Experimental results

## Al2O3 (α, lightly Cr-doped (ruby), below 1 GHz, in the basal plane, 293 K)
Experimental results
static permittivity: 9.3

## Bi4Ti3O12 (ceramic, 98% dense, sol-gel powder)
Experimental results
static permittivity: 249

## SiO2 (quartz, at 30 MHz, along c)
Experimental results
static permittivity: 4.3

## Ba8Ta6Ni0.75Mg0.25O24 (ceramic, microwave frequency)
Experimental results
static permittivity: 28

## Ba4Sm9.33Ti18O54 (ceramic, at 4 GHz)
Experimental results
static permittivity: 81

## CaSO4(H2O)2 (eps33 component, along c, 298 K)
Experimental results
static permittivity: 10

## Ca0.58Nd0.28TiO3 (ceramic, at 7 GHz)
Experimental results
static permittivity: 93

## Sr2EuNbO6 (ceramic, microwave)
Experimental results
static permittivity: 35

## C (Fd-3m, diamond, type IIa natural)
Experimental results
static permittivity: 5.7

## Mg4Nb1.9375V0.0625O9 (ceramic, at microwave frequency, sintered at 1025 C)
Experimental results
static permittivity: 12

## NdTiTaO6 (ceramic, at microwave frequency)
Experimental results
static permittivity: 43

## Si3N4 (amorphous, film, at 1 MHz, PECVD film, hydrogenated)
Experimental results
static permittivity: 7

## CaCO3 (at 10 kHz, along c, 290 to 295 K)
Experimental results
static permittivity: 8

## Pb(Fe0.5Ta0.5)O3 (along polar axis, 300 K)
Experimental results
static permittivity: 3000

## KNbO3 (orthorhombic, unclamped, along y, 298 K)
Experimental results
static permittivity: 1000

## Mg2TiO4 (Fd-3m, ceramic, spinel, at microwave frequency)
Experimental results
static permittivity: 15

## C (Fd-3m, diamond, approximate)
Experimental results
static permittivity: 5.5

## Pb0.5Ca0.5(Fe0.5Nb0.5)O3 (ceramic, at 2.8 GHz)
Experimental results
static permittivity: 104

## SrLaAlO4 (at 10 GHz, in the basal plane, 300 K)
Experimental results
static permittivity: 17

## NH4H2PO4 (constant stress (free), 45° Z-cut, along c)
Experimental results
static permittivity: 15

## Ca0.6Sm0.2667TiO3 (ceramic, microwave frequency)
Experimental results
static permittivity: 101

## LiTaO3 (R3c, unclamped, along a)
Experimental results
static permittivity: 53

## LiTaO3 (along c, 300 K)
Experimental results
static permittivity: 40

## SrF2
Experimental results
static permittivity: 6.6